Experimental results

According to lab measurements, Mo (calorimetric) has a Debye temperature of 380 K. In the laboratory, C (Fd-3m, diamond, from T^3 law near 0 K, calorimetric) shows a Debye temperature of 2230 K. According to lab measurements, Sn (β, white, 0 K) has a Debye temperature of 196 K. In the laboratory, Cu (approximate, rounded value) shows a Debye temperature of 320 K. According to lab measurements, Mn (from low-temperature heat capacity, calorimetric) has a Debye temperature of 410 K. According to lab measurements, Si (from sound speed and density at standard temperature and pressure, elastic) has a Debye temperature of 625 K. In the laboratory, TbB12 shows a Debye temperature of 834 K. In the laboratory, LiIO3 (hexagonal, Hill average of single-crystal elastic constants, elastic, 298 K) shows a Debye temperature of 311.2 K.